| composition | heat of fusion [kcal/mol], experimental |
|---|---|
| Dy | 2.64 |
| BiBr3 | 5.19 |
| Re2O7 | 15.3 |
| KCN | 3.5 |
| Pt (Fm-3m, fcc) | 5.27 |
| VOCl3 | 2.29 |
| CaCl2(H2O)6 | 8.9 |
| FeSi | 16 |
| Tb | 2.58 |
| Fe | 3.7 |
| PdCl2 | 4.4 |
| Mn5Si3 | 41.4 |
| PbBr2 | 4.3 |
| ZrCl4 | 10.5 |
| NaI | 5.24 |
| InSb (F-43m, zincblende) | 11.6 |
| GeS | 5.6 |
| CrO2F2 | 5.6 |
| Rb (bcc) | 0.53 |
| Sn (white tin) | 1.69 |
| Nb2O5 | 24.59 |
| HgTe | 8.5 |
| AsF5 | 2.71 |
| Li4SiO4 | 7.4 |